- H3Sb3P2O14(H2O)6 (for H): activation energy of ionic conduction (experimental) 0.43 eV
- Na3Zr2Si2PO12 (C2/c, ceramic, monoclinic NASICON, total conductivity, sintered at 1250 °C, for Na): activation energy of ionic conduction (experimental) 0.36 eV
- PbSnF4 (β, for F): activation energy of ionic conduction (experimental) 0.14 eV
- SrF2 (polycrystal, cubic, nanocrystalline, ball-milled; DC conductivity times T, for F): activation energy of ionic conduction (experimental) 0.88 eV
- KCl (extrinsic, low-temperature range): activation energy of ionic conduction (experimental) 0.89 eV
- NaI (polycrystal, 623 to 873 K): activation energy of ionic conduction (experimental) 1.23 eV
- K2BaCl4 (polycrystal, 773 to 908 K): activation energy of ionic conduction (experimental) 1.54 eV
- La0.55Li0.36TiO3 (Pm-3m, for Li): activation energy of ionic conduction (experimental) 0.33 eV
- KCl (Fm-3m, NaCl structure, cation part of two-term fit, for K): activation energy of ionic conduction (experimental) 1.84 eV
- Na2CuP2O7 (C2/c, β, for Na): activation energy of ionic conduction (experimental) 0.89 eV
- KBr (anion contribution, for Br, 573 to 973 K): activation energy of ionic conduction (experimental) 2.21 eV
- PbF2 (Fm-3m, β, fluorite, annealed, for F): activation energy of ionic conduction (experimental) 0.7 eV
- LiCl (intrinsic, 673 to 823 K): activation energy of ionic conduction (experimental) 1.42 eV